Experimental results

According to lab measurements, Be (polycrystal, commercial grade I-70) has a Young's modulus of 303 GPa.
According to lab measurements, Al2O3 (amorphous, film, 500 nm thick deposited film) has a Young's modulus of 122 GPa.
In the laboratory, Hg0.7Cd0.3Te (film, LPE-grown) shows a Young's modulus of 50 GPa.
In the laboratory, Si3N4 (P31c, α, along 64.2° from c) shows a Young's modulus of 375 GPa.
According to lab measurements, Pt (polycrystal, rod, 291 K) has a Young's modulus of 168 GPa.
According to lab measurements, Ni (cubic, 298 K) has a Young's modulus of 212 GPa.
In the laboratory, AlN (ceramic, typical technical grade) shows a Young's modulus of 310 GPa.
In the laboratory, Ni (Fm-3m, polycrystal, fcc, commercial purity) shows a Young's modulus of 207 GPa.
In the laboratory, Al2O3 (sapphire) shows a Young's modulus of 392 GPa.
According to lab measurements, Co (hcp) has a Young's modulus of 216 GPa.
In the laboratory, SiC (ceramic, mixed 4H and 6H, 1.5 wt% C added, about 0.6 wt% O in powder) shows a Young's modulus of 435 GPa.
In the laboratory, Mg80Y5Ni15 (amorphous) shows a Young's modulus of 46 GPa.
In the laboratory, Fe3Al2(SiO4)3 (almandine) shows a Young's modulus of 242 GPa.
According to lab measurements, TiC (298 K) has a Young's modulus of 448 GPa.
According to lab measurements, ZrO2 (ceramic, 1673 K) has a Young's modulus of 98 GPa.
In the laboratory, Al (isotropic elastic moduli) shows a Young's modulus of 77 GPa.
In the laboratory, Ni (polycrystal, annealed, commercial purity) shows a Young's modulus of 207 GPa.
In the laboratory, NaCl (whisker) shows a Young's modulus of 43 GPa.
In the laboratory, Ge (n-type, 0.166 ohm m, along [111]) shows a Young's modulus of 155 GPa.
In the laboratory, Al2O3 (ceramic, 99.5% alumina, 298 K) shows a Young's modulus of 345 GPa.
In the laboratory, NaCl (rock-salt, along [100]) shows a Young's modulus of 41 GPa.
According to lab measurements, Fe (α, along [111]) has a Young's modulus of 270 GPa.
According to lab measurements, Fe0.89Mo0.11 (polycrystal, solid solution before ageing) has a Young's modulus of 195 GPa.
According to lab measurements, TiB2 (293 K) has a Young's modulus of 530 GPa.